Measured properties

formula, source, band gap [eV]
RuS2, experimental, 1.38
Si2Sb2Te5 (polycrystal), experimental, 0.62
Y4Si3S12 (trigonal), experimental, 2.5
"InSb (cooled with liquid nitrogen, 77 K)", experimental, 0.23
"Si (0 K value listed with Varshni parameters, 0 K)", experimental, 1.17
Li2BaGeSe4 (tetragonal), experimental, 2.4
"CdSe (P63mc, wurtzite, direct, 80 K)", experimental, 1.83
"CsZnYSe3 ((010) face, orthorhombic)", experimental, 2.41
"GaP (indirect, optical absorption, 298 K)", experimental, 2.24
"PbI2 (hexagonal, direct, 300 K)", experimental, 2.3
"CsCdYSe3 ((001) face, orthorhombic)", experimental, 2.54
HgIn2S4 (photoelectric measurements), experimental, 2.0